Values from experiment

Experiments find that Ge (p-type, electron irradiated, 80 to 140 K) has a vacancy migration energy of 0.1 eV. Experiment gives LaMnO3 (perovskite, for O) a vacancy migration energy of 0.73 eV. Experiments find that SrF2 (Fm-3m, fluorite, for F) has a vacancy migration energy of 0.55 eV. Experiments find that Al (average of experimental values) has a vacancy migration energy of 0.65 eV. Experiment gives LiI (cation migration, for Li) a vacancy migration energy of 0.43 eV. Experiment gives SrCl2 (for Cl, 453 to 933 K) a vacancy migration energy of 0.4 eV. Experiments find that Ni (Fm-3m, fcc) has a vacancy migration energy of 1.05 eV. Experiment gives KI (for K) a vacancy migration energy of 0.63 eV. Experiments find that KBr (free vacancy, sulfide-doped crystal, for Br) has a vacancy migration energy of 1.02 eV. Experiments find that Ag (Fm-3m, fcc, deduced from annealing stage III after irradiation) has a vacancy migration energy of 0.66 eV. Experiment gives W a vacancy migration energy of 1.78 eV. Experiment gives AgBr (jump enthalpy, for Ag) a vacancy migration energy of 0.325 eV. Experiment gives Si (doubly negative vacancy V2-) a vacancy migration energy of 0.18 eV. Experiment gives NaI (analysis excluding strongly curved region near melting, for I) a vacancy migration energy of 0.75 eV. Experiments find that Fe0.5Ni0.5 (from ordering kinetics; same value reported for 50-94% Ni) has a vacancy migration energy of 1.1 eV. Experiments find that CoO (Fm-3m, NaCl structure, from tracer diffusion divided by nonstoichiometry, for Co) has a vacancy migration energy of 1.41 eV. Experiment gives LiI (for Li) a vacancy migration energy of 0.38 eV. Experiments find that Si (monovacancy, low-temperature form, for Si) has a vacancy migration energy of 0.33 eV. Experiments find that Mo (bcc) has a vacancy migration energy of 1.62 eV. Experiments find that Na2S (Fm-3m, antifluorite, below 520 C, for Na) has a vacancy migration energy of 0.75 eV. Experiment gives TlCl (for Cl, 553 to 673 K) a vacancy migration energy of 0.105 eV. Experiment gives AgI (hexagonal, for Ag, in the basal plane) a vacancy migration energy of 0.39 eV. Experiment gives Se (derived from tracer self-diffusion, in the basal plane) a vacancy migration energy of 0.7 eV. Experiments find that Si (V++ charge state, p-type) has a vacancy migration energy of 0.32 eV. Experiment gives Si (approximate value, irradiation-induced vacancy) a vacancy migration energy of 0.3 eV. Experiments find that Cu (approximate value) has a vacancy migration energy of 0.7 eV. Experiment gives Si (doubly negative vacancy, n-type, 70 to 80 K) a vacancy migration energy of 0.18 eV. Experiments find that FeAl (approximate literature value) has a vacancy migration energy of 1.5 eV. Experiment gives RbCl (for Cl) a vacancy migration energy of 0.73 eV. Experiments find that Al has a vacancy migration energy of 0.62 eV. Experiments find that Si (low-resistivity p-type, V++ vacancy) has a vacancy migration energy of 0.32 eV. Experiment gives KCl (for K, 873 to 998 K) a vacancy migration energy of 0.78 eV.